Values from experiment

When K2TiSi6O15 (P-1, at 589 nm, davanite, greatest principal value) is measured, the refractive index is 1.69. Researchers measured Al2O3 (R-3c, at 1000 nm, sapphire) and found that its refractive index is 1.77.